Experimental results

In the laboratory, SiO2 (silicalite (MFI), microporous pure-silica zeolite, zero loading, for O2) shows a heat of adsorption of 18 kJ/mol.

According to lab measurements, Cr (dissociative, zero-coverage limit, for H2) has a heat of adsorption of 189 kJ/mol.